Measured properties

Experiments find that SiC (P63mc, 4H, with Au) has a Schottky barrier for electrons of 1.8 eV.

Experiments find that Si (n-type Si, with CoSi2) has a Schottky barrier for electrons of 0.61 eV.

Experiments find that CdS (film, with Au) has a Schottky barrier for electrons of 0.88 eV.

Experiment gives Si (n-type by convention, with Pd2Si) a Schottky barrier for electrons of 0.74 eV.

Experiment gives Ga2O3 ((010) face, β, with Pd, 300 K) a Schottky barrier for electrons of 1.29 eV.

Experiments find that SiC (P63mc, (0001) face, 4H, n-type, Ni annealed at 700 C, with Ni2Si) has a Schottky barrier for electrons of 1.6 eV.

Experiment gives Si (n-type Si, with HfSi) a Schottky barrier for electrons of 0.45 eV.

Experiment gives GaSb (n-type, highest reported value, with Al, 300 K) a Schottky barrier for electrons of 0.6 eV.